Values from experiment

compound	activation energy of diffusion (measured) [kJ/mol]
V (combined data from several sources, for N, 440 to 630 K)	145
Fe (Im-3m, bcc, fully ordered ferromagnetic state, extrapolated to 0 K, for Fe)	281
Fe (Fm-3m, γ, interstitial diffusion, for C)	148
Cu0.52Zn0.48 (β, disordered, chemical interdiffusion coefficient, for Zn, 753 to 983 K)	79
Ni0.727Cr0.273 (for Cr, 1273 to 1623 K)	229
Zn (for Ga, in the basal plane, 513 to 676 K)	76
Pd (low hydrogen concentration, for H, 223 to 873 K)	22
Al0.9827Zn0.0173 (polycrystal, for Zn, 613 to 893 K)	117
Ge (for Pb, 1000 to 1200 K)	348
CdS (for Ag, 573 to 973 K)	143
Fe97Co3 (polycrystal, bcc, ferromagnetic, for Co, 903 to 1023 K)	266
Ta (for H, 250 to 373 K)	13
CaAl2Si2O8 (anorthite, diffusion of water, for H2O)	110
Ni (for Al, 1070 to 1250 K)	249
Fe3Al (Im-3m, A2, approximate composition, for Fe)	204
Te (for Sb, in the basal plane, 551 to 647 K)	165
Ti0.984Co0.016 (polycrystal, for Ti, 1233 to 1777 K)	145
MgO (tracer, doped with 330 ppm Cr, pO2 1 torr, for O, 1273 to 1423 K)	142
UO2 (for O, 1051 to 1520 K)	248
Fe0.9087Cr0.0913 (polycrystal, α, ferromagnetic, for Fe)	231
PbO (for Pb, 763 to 873 K)	276
Cu0.533Zn0.467 (polycrystal, β, ordered, lower end of ordered range, curved Arrhenius plot, for Zn, 573 K)	134
Fe3O4 (for Fe, 1023 to 1273 K)	230
Fe (Fm-3m, γ, fcc, for Mo)	240
Co0.891Ni0.109 (for Ni, 1417 to 1570 K)	262
Ag (fcc, for Ag)	184
Fe (γ, volume diffusion, dilute, for H)	42
Fe (from Curie temperature to 900 C, for Ag)	277
Be98.32Ni1.68 (polycrystal, for Ni, 1173 to 1373 K)	247
K2Mg2(SO4)3 (langbeinite, 4He, natural mineral, for He)	126
Cu3Sn (ε, tracer, bulk, for Cu)	79
Nb0.54Ti0.46 (polycrystal, for Nb, 1473 to 2073 K)	268